Measured properties

Measurements on NaVO3 (α, along Z) yield a static permittivity of 17.
By experiment, one obtains for K0.5Bi0.5TiO3 (ceramic, tetragonal perovskite, at 1 kHz, unpoled, 94.3% dense, 298 K) a static permittivity of 632.
By experiment, one obtains for Ba4Sm9.25Li0.25Ti18O54 (ceramic, microwave frequency) a static permittivity of 82.1.
Measurements on ZnSnP2 (I-42d, chalcopyrite, 300 K) yield a static permittivity of 10.
By experiment, one obtains for Mg0.95Zn0.05TiO3 (ceramic, at microwave frequency, sintered at 1320 C) a static permittivity of 16.
By experiment, one obtains for Ca2YbNbO6 (ceramic, at 8.4 GHz) a static permittivity of 27.
By experiment, one obtains for AlN (ceramic, 98% AlN, at 10 MHz) a static permittivity of 8.6.
Measurements on LiNbO3 (unclamped (constant stress), in the basal plane) yield a static permittivity of 85.2.